Values from experiment

- Rb (298 K): standard entropy (experimental) 18 cal/(mol K)